Reported measurements

Q: What heat capacity has been measured for S (orthorhombic, 298 K)?
A: 23 J/(mol K).

Task: give the experimental result for KH2AsO4.
Answer: heat capacity 127 J/(mol K)

Task: give the experimental result for KMnO4 (298.15 K).
Answer: heat capacity 118 J/(mol K)

Task: give the experimental result for FeCO3 (siderite, 273 K).
Answer: heat capacity 79 J/(mol K)

Task: give the experimental result for (Ba0.065Sr0.175Ca0.585K0.132Na0.383)Al2.165Si6.835O18(H2O)6 (heulandite, 298.15 K).
Answer: heat capacity 781 J/(mol K)

Q: What heat capacity has been measured for Bi (mean over 0 to 100 C, 273 to 373 K)?
A: 26 J/(mol K).

Task: give the experimental result for Ru (P63/mmc, hcp, 298 K).
Answer: heat capacity 25 J/(mol K)

Q: What heat capacity has been measured for Si (Fd-3m, diamond, 300 K)?
A: 20 J/(mol K).